{"formula": "InAs (purest material available, drift, 300 K)", "source": "experimental", "hole mobility [cm²/(V s)]": 460}
{"formula": "GaAs (film, 1e+17 carriers per cm³, p-type, residual carbon doping, Hall, 77 K)", "source": "experimental", "hole mobility [cm²/(V s)]": 730}
{"formula": "InP (F-43m, zincblende, lattice mobility)", "source": "experimental", "hole mobility [cm²/(V s)]": 150}
{"formula": "Hg0.70Cd0.30Te (film, 6.1e+16 carriers per cm³, p-type, As-doped, MOCVD layer, Hall, 77 K)", "source": "experimental", "hole mobility [cm²/(V s)]": 353}
{"formula": "AlN (purest material, drift, 300 K)", "source": "experimental", "hole mobility [cm²/(V s)]": 14}
{"formula": "Si", "source": "experimental", "hole mobility [cm²/(V s)]": 430}
{"formula": "Cu25.45In8.51Ga15.43Se50.61 (I-42d, film, 4.9e+16 carriers per cm³, chalcopyrite, p-type polycrystalline film, 0.5 um grains, annealed under Se vapour)", "source": "experimental", "hole mobility [cm²/(V s)]": 38}
{"formula": "Si (film, 1e+16 carriers per cm³, p-type, 0.5 um (100) film on (1-102) sapphire, Hall)", "source": "experimental", "hole mobility [cm²/(V s)]": 90}
{"formula": "InSb (298 K)", "source": "experimental", "hole mobility [cm²/(V s)]": 1000}
{"formula": "CdTe (listed as (light) hole mobility, 298 K)", "source": "experimental", "hole mobility [cm²/(V s)]": 50}